Laboratory data

## TiRh3 (Pm-3m, AuCu3 type)
Experimental results
unit cell: a = 3.845 Å